Values from experiment

CeFe4Sb12 (Curie law fit below 15 K only, for Ce) was studied experimentally, and its effective paramagnetic moment equals 1.5 μB.